Measured properties

In the laboratory, CuI (298.15 K) shows a formation enthalpy of -67.8 kJ/mol.
According to lab measurements, TiB2 (hexagonal) has a formation enthalpy of -324.1 kJ/mol.
In the laboratory, UO3 (α, 298.15 K) shows a formation enthalpy of -1217.5 kJ/mol.
According to lab measurements, La(OH)3 (amorphous) has a formation enthalpy of -1410 kJ/mol.
In the laboratory, CoP (relative to red phosphorus, 298 K) shows a formation enthalpy of -117.6 kJ/mol.
According to lab measurements, PbSO4 (298 K) has a formation enthalpy of -923.1 kJ/mol.
According to lab measurements, NaClO2 (298.15 K) has a formation enthalpy of -307 kJ/mol.
In the laboratory, Ho(NO3)3(H2O)6 (hexahydrate) shows a formation enthalpy of -3030.6 kJ/mol.
According to lab measurements, ZrBr3 (P63/mcm, hexagonal, 298 K) has a formation enthalpy of -636 kJ/mol.
According to lab measurements, NaAs (298.15 K) has a formation enthalpy of -96.2 kJ/mol.
According to lab measurements, Na2S (cubic, 298 K) has a formation enthalpy of -366.1 kJ/mol.
In the laboratory, CdTiO3 (hexagonal, 298 K) shows a formation enthalpy of -1186.6 kJ/mol.
According to lab measurements, ZrSi2 has a formation enthalpy of -162 kJ/mol.
According to lab measurements, NaF (298 K) has a formation enthalpy of -575.6 kJ/mol.
According to lab measurements, AlI3 (298 K) has a formation enthalpy of -315 kJ/mol.
In the laboratory, BaSiO3 (298 K) shows a formation enthalpy of -1623.6 kJ/mol.
According to lab measurements, Na4P2O7 (rhombic, 298 K) has a formation enthalpy of -3166 kJ/mol.
According to lab measurements, HgO (montroydite, red, 298 K) has a formation enthalpy of -90.83 kJ/mol.
According to lab measurements, K3Fe(CN)6 (298 K) has a formation enthalpy of -249.8 kJ/mol.
In the laboratory, Cu(ClO4)2(H2O)6 (monoclinic) shows a formation enthalpy of -1928.4 kJ/mol.
According to lab measurements, Zr0.33H0.67 has a formation enthalpy of -55 kJ/mol.
According to lab measurements, SeCl4 (298 K) has a formation enthalpy of -188.3 kJ/mol.
In the laboratory, NH4Br (cubic, 298 K) shows a formation enthalpy of -270.7 kJ/mol.
In the laboratory, BaH2 (orthorhombic, 298 K) shows a formation enthalpy of -171.5 kJ/mol.